Take the band gap of samarium monotelluride to be approximately 0.63 eV. Samarium orthotantalate (SmTaO₄) is a wide-gap material. Its band gap is around 3.68 eV.